The band gap is 0 eV for Cr₃Os and 0 eV for Os₂Sc.